Values from experiment

Q: What refractive index has been measured for KH2PO4 (at 589 nm, tetragonal, in the basal plane, 298 K)?
A: 1.5.

Task: give the experimental result for Sb2S3 (Pnma, at 589 nm, stibnite, smaller of two measured principal indices).
Answer: refractive index 4.5

Q: What refractive index has been measured for NaCaAlF6(H2O) (P21/c, at 589 nm, thomsenolite, middle principal value)?
A: 1.4.

Q: What refractive index has been measured for Cd3Cr2(GeO4)3 (at 589 nm)?
A: 2.1.

Task: give the experimental result for Na3Fe(CN)6(H2O)2 (at 589 nm, least principal value).
Answer: refractive index 1.5

Task: give the experimental result for B2O3 (amorphous, glass, water possibly not fully removed).
Answer: refractive index 1.5

Q: What refractive index has been measured for Al2O3 (R-3c, at 5000 nm, corundum, in the basal plane, 298 K)?
A: 1.6.

Task: give the experimental result for NH4H2PO4 (at 579.065 nm, along c).
Answer: refractive index 1.5